According to lab measurements, Cu (typical value, moderate temperatures) has a linear thermal expansion coefficient of 17.1 10⁻⁶/K.
In the laboratory, Co (P63/mmc, hcp, 298 K) shows a linear thermal expansion coefficient of 13.36 10⁻⁶/K.
In the laboratory, CaV0.5Mo0.5O4 (mean, in air, oxygen-nonstoichiometric, 473 to 1173 K) shows a linear thermal expansion coefficient of 10 10⁻⁶/K.
In the laboratory, Pb (83 to 290 K) shows a linear thermal expansion coefficient of 27 10⁻⁶/K.